Measured properties

Gd2FeSbO7 (Fd-3m, powder, pyrochlore, single sextet, broadened lines, for Fe, 5 K) | measured | hyperfine field 483 kOe
Fe3O4 (Fd-3m, spinel, octahedral Fe2.5+, for Fe, 298 K) | measured | hyperfine field 461 kOe
FeN0.116 (martensite, Fe site, 3rd neighbour of N, for Fe, 80 K) | measured | hyperfine field 370 kOe
Bi0.1Ca2.9Fe3.55V1.45O12 (Ia-3d, ceramic, garnet, octahedral site, for Fe, 298 K) | measured | hyperfine field 403.6 kOe